Reported measurements

Experiments find that Nb (solid/vapour, average over faces, 2523 K) has a mean surface energy of 2.1 J/m².
Experiment gives Al2O3 (approximate typical value) a mean surface energy of 1 J/m².
Experiment gives Ag (solid at melting point) a mean surface energy of 1.12 J/m².
Experiments find that TiC (in inert atmosphere, average over orientations, 1373 K) has a mean surface energy of 1.19 J/m².